Dy (α′, mean; 89.6 K on cooling, 91.5 K on warming) | measured | Curie temperature 90 K
BaZnFe17O27 (P63/mmc, W-type) | measured | Curie temperature 703 K
Y2Fe14B | measured | Curie temperature 586 K
MnFe2O4 | measured | Curie temperature 563 K
SrRuO3 | measured | Curie temperature 162 K
CuCr2Te4 (Fd-3m, spinel) | measured | Curie temperature 365 K
Ni (precipitates in KNiF3 sample) | measured | Curie temperature 634 K
PrFe4As12 (Im-3, filled skutterudite) | measured | Curie temperature 18 K
MnCr2O4 (ferrimagnetic, conical helix below 18 K) | measured | Curie temperature 43 K
MnFe1.5Cr0.5O4 | measured | Curie temperature 485 K
Fe0.65Ni0.35 (Fm-3m, fcc) | measured | Curie temperature 503 K
GdCd2 (α) | measured | Curie temperature 129 K
Ni3B7O13Br (boracite, weak ferromagnet) | measured | Curie temperature 40 K
Fe3O4 (ferrimagnetic) | measured | Curie temperature 860 K
LaCa2Mn2O7 (I4/mmm, layered perovskite, approximate) | measured | Curie temperature 231 K
La0.8Ca0.2MnO3 | measured | Curie temperature 223 K
TbY2Fe5O12 (Ia-3d, garnet, approximate, ferrimagnetic ordering) | measured | Curie temperature 560 K
Y3Sc0.25Fe4.75O12 | measured | Curie temperature 500 K
HoMn12 (I4/mmm, ThMn12 type, ordering of lanthanide moments only; Mn orders antiferromagnetically at higher temperature) | measured | Curie temperature 1.7 K
Co71Ti29 | measured | Curie temperature 44 K
NdCoAsO (P4/nmm, polycrystal, approximate; Co moments order, antiferromagnetic at lower temperature) | measured | Curie temperature 75 K
Fe18Ni62B18Si2 (amorphous) | measured | Curie temperature 370 K
EuRu4P12 (Im-3, filled skutterudite) | measured | Curie temperature 18 K
Zn0.31Mn0.54Fe2.15O4 (MnZn ferrite, 0.15 Fe2+ per formula unit) | measured | Curie temperature 518 K